According to lab measurements, ZnSO4(H2O)7 (298 K) has a heat capacity of 91.17 cal/(mol K). In the laboratory, Tb2(SO4)3 (298 K) shows a heat capacity of 66.9 cal/(mol K).